Experimental results

Measurements on BaSi2 (363 to 963 K) yield a linear thermal expansion coefficient of 8.2 10⁻⁶/K.
By experiment, one obtains for Si3N4 (ceramic, 97% dense, 293 to 1273 K) a linear thermal expansion coefficient of 3 10⁻⁶/K.
Measurements on Cu (linear term at 0 C of quadratic fit to measured length, 273 K) yield a linear thermal expansion coefficient of 16.07 10⁻⁶/K.
By experiment, one obtains for GaN (P63mc, wurtzite, in the basal plane, 600 K) a linear thermal expansion coefficient of 4.52 10⁻⁶/K.
Measurements on SnTe (cubic, 270 K) yield a linear thermal expansion coefficient of 21 10⁻⁶/K.
By experiment, one obtains for YAlO3 (orthorhombic, along principal axis 3) a linear thermal expansion coefficient of 10.8 10⁻⁶/K.
By experiment, one obtains for SiO2 (quartz, in the basal plane, 273 to 773 K) a linear thermal expansion coefficient of 20.9 10⁻⁶/K.
Measurements on LiF (300 K) yield a linear thermal expansion coefficient of 34.4 10⁻⁶/K.
Measurements on WC (293 to 1273 K) yield a linear thermal expansion coefficient of 4.87 10⁻⁶/K.
Measurements on InN (P63mc, wurtzite, along a) yield a linear thermal expansion coefficient of 4 10⁻⁶/K.
Measurements on ZnS (P63mc, wurtzite, 300 K) yield a linear thermal expansion coefficient of 6.2 10⁻⁶/K.
Measurements on BaZrO3 (293 to 1273 K) yield a linear thermal expansion coefficient of 8.1 10⁻⁶/K.
By experiment, one obtains for Al2O3 (trigonal, along c) a linear thermal expansion coefficient of 6.58 10⁻⁶/K.
Measurements on Ga (α, along b) yield a linear thermal expansion coefficient of 31.5 10⁻⁶/K.
By experiment, one obtains for Gd2O3 (ceramic, containing about 2% Tb, sintered at 1500 C, 298 to 1273 K) a linear thermal expansion coefficient of 10.5 10⁻⁶/K.
Measurements on ScMgAlO4 (along a, 1073 K) yield a linear thermal expansion coefficient of 6.2 10⁻⁶/K.
Measurements on Os (P63/mmc, hcp, along c, 298 K) yield a linear thermal expansion coefficient of 5.6 10⁻⁶/K.
Measurements on GeS2 (amorphous) yield a linear thermal expansion coefficient of 12 10⁻⁶/K.
Measurements on Mn (α, 100 K) yield a linear thermal expansion coefficient of 9.602 10⁻⁶/K.
By experiment, one obtains for ZrW2O8 (Pa-3, β, cubic, 400 to 700 K) a linear thermal expansion coefficient of -5.5 10⁻⁶/K.
By experiment, one obtains for MgO (293 to 1673 K) a linear thermal expansion coefficient of 15.95 10⁻⁶/K.
By experiment, one obtains for Mn (α, 600 K) a linear thermal expansion coefficient of 30.9 10⁻⁶/K.
Measurements on Ti (P63/mmc, polycrystal, hcp, 298 K) yield a linear thermal expansion coefficient of 8.6 10⁻⁶/K.
Measurements on C (powder, graphite, natural graphite, along a, 288 to 423 K) yield a linear thermal expansion coefficient of -1.5 10⁻⁶/K.
Measurements on Ni (773 to 873 K) yield a linear thermal expansion coefficient of 17.1 10⁻⁶/K.
Measurements on Fe2B (along c, 293 to 1073 K) yield a linear thermal expansion coefficient of 8.9 10⁻⁶/K.
Measurements on Cu2O yield a linear thermal expansion coefficient of 2.5 10⁻⁶/K.
By experiment, one obtains for SiC (P63mc, 6H, 573 to 773 K) a linear thermal expansion coefficient of 4.2 10⁻⁶/K.
By experiment, one obtains for Bi (in the basal plane, 200 K) a linear thermal expansion coefficient of 11.2 10⁻⁶/K.
By experiment, one obtains for Bi (R-3m, A7, in the basal plane, 293 to 513 K) a linear thermal expansion coefficient of 12 10⁻⁶/K.
By experiment, one obtains for Al2TiO5 (ceramic, 298 to 1173 K) a linear thermal expansion coefficient of 1.22 10⁻⁶/K.
By experiment, one obtains for Ir (293 to 473 K) a linear thermal expansion coefficient of 6.7 10⁻⁶/K.